KCN (Fm-3m, NaCl structure) | measured | elastic constant C12 11.64 GPa
Sn (white, 288 K) | measured | elastic constant C12 61.56 GPa
Cu (Fm-3m, fcc, 4.2 K) | measured | elastic constant C12 124.9 GPa
CdTe (77 K) | measured | elastic constant C12 38.3 GPa
Be3Al2Si6O18 (beryl, 298 K) | measured | elastic constant C12 123.8 GPa
V (cubic, 293 K) | measured | elastic constant C12 119 GPa
Fe3Al2(SiO4)3 (almandine garnet, natural garnet, 293 K) | measured | elastic constant C12 112.3 GPa
NaCl (298 K) | measured | elastic constant C12 11.7 GPa
PbSe (cubic) | measured | elastic constant C12 19 GPa
Nb3Sn (24.5 at.% Sn, 300 K) | measured | elastic constant C12 112.4 GPa
NaCl (Fm-3m, NaCl type) | measured | elastic constant C12 13.7 GPa
Cr (Im-3m, bcc, adiabatic, 298 K) | measured | elastic constant C12 67.8 GPa
NaCl (adiabatic, 300 K) | measured | elastic constant C12 12.8 GPa
AlSb (cubic, 300 K) | measured | elastic constant C12 44.27 GPa
CsAl(SeO4)2(H2O)12 (alum) | measured | elastic constant C12 11.78 GPa
CdS (hexagonal, adiabatic, 300 K) | measured | elastic constant C12 52.12 GPa